For RbV₃Sb₅, the band gap is zero.

What is the band gap of V₁₁Ge₈? It has none, as it is a metal.